[measured] SiO2 (amorphous, at 589 nm, Type V, dry synthetic): refractive index = 1.5
[measured] RbTiOAsO4 (at 587.56 nm, greatest principal value, 293 K): refractive index = 1.9
[measured] Al2SiO5 (at 589 nm, kyanite, middle principal value): refractive index = 1.7
[measured] CuPbFeOH(PO4)2(H2O)1 (at 589 nm, middle principal value): refractive index = 1.9
[measured] Ca6Fe2(SO4)3(OH)12(H2O)26 (at 589 nm, in the basal plane): refractive index = 1.5
[measured] CaWO4 (at 589 nm, scheelite, greatest principal value): refractive index = 1.9
[measured] ZrSiO4 (I41/amd, at 590 nm, zircon, low zircon, along c): refractive index = 2
[measured] Ba(ClO4)2(H2O)3: refractive index = 1.5
[measured] Na2BaAl4Si4O16 (at 589 nm, banalsite, middle principal value): refractive index = 1.6
[measured] SrAl2Si2O8 (at 589 nm, greatest principal value): refractive index = 1.6
[measured] Si (near band gap, long-wavelength side, 300 K): refractive index = 3.5
[measured] Rb2Ni(SO4)2(H2O)6 (at 656 nm, least principal value): refractive index = 1.5
[measured] NiF2 (at 589 nm, in the basal plane): refractive index = 1.5
[measured] CaAl2Si2O8 (at 589 nm, anorthite, high-temperature modification, middle principal value): refractive index = 1.6
[measured] H2UO2(SO4)2(H2O)5 (at 589 nm, middle principal value): refractive index = 1.6
[measured] ZnSe (infrared optical material): refractive index = 2.4
[measured] MnO (at 589 nm, manganosite): refractive index = 2.2
[measured] NaCl (at 400 nm): refractive index = 1.6
[measured] NaNO3 (at 589 nm, trigonal, greatest principal value): refractive index = 1.6
[measured] Co3(AsO4)2(H2O)8 (at 589 nm, erythrite, least principal value): refractive index = 1.6
[measured] Sr0.50Ba0.50Nb2O6 (at 633 nm, 4mm, in the basal plane): refractive index = 2.3
[measured] Na2B4O7(H2O)5 (at 589 nm, tincalconite, along c): refractive index = 1.5
[measured] SiO2 (at 199 nm, quartz, relative to air, along c, 288 K): refractive index = 1.7
[measured] K2Fe4(AsO4)3(OH)5(H2O)6.3 (at 589 nm, pharmacosiderite, cubic): refractive index = 1.7
[measured] SiC (α, along c): refractive index = 2.7
[measured] H2O (P63/mmc, at 623 nm, ice Ih, relative to vacuum, along c, 270.15 K): refractive index = 1.3
[measured] TiO2 (P42/mnm, at 1530 nm, rutile, fully oxidized, in the basal plane): refractive index = 2.5
[measured] MgSO3(H2O)6 (R3, at 589 nm, least principal value): refractive index = 1.5
[measured] Na2ZrSi6O15(H2O)3 (at 589 nm, elpidite, greatest principal value): refractive index = 1.6
[measured] Al2O3 (corundum, orientation-averaged, visible, relative to air): refractive index = 1.8
[measured] KH2PO4 (at 486 nm, along c): refractive index = 1.5
[measured] LiNbO3 (at 632.8 nm, along c): refractive index = 2.2